Ru2Si3 (orthorhombic) is a semiconductor with a forbidden gap of 1.08 eV.

RuSb2Te is a semiconductor. Its forbidden gap is 1.2 eV.